Reported measurements

Measurements on Si3N4 (ceramic, sintered) yield a Young's modulus of 290 GPa.